Reported measurements

## Al2SiO5 (at 589 nm, sillimanite, greatest principal value)
Experimental results
refractive index: 1.68

## NaAgS2O3(H2O) (at 589 nm, middle principal value)
Experimental results
refractive index: 1.715